Experimental results

composition, source, melting point [°C]
NiO, measured, 1960
Be, measured, 1280
CaZn, measured, 430
ZrO2 (cubic), measured, 2710
KMg3BSi3O10F2 (boron fluorphlogopite mica), measured, 1150
SiO2 (fibrous orthorhombic), measured, 1420
"Ta2Si (I4/mcm, CuAl2 type)", measured, 2460
H2SO4, measured, 10
La4Ti9O24 (incongruent), measured, 1460
ReOCl4, measured, 30
Yb2O3, measured, 2430
Si2OF6, measured, -48
CsI3, measured, 208
Nb2N (hexagonal), measured, 2430
"Be (Im-3m, bcc)", measured, 1280
KFe(SO4)2(H2O)12, measured, 28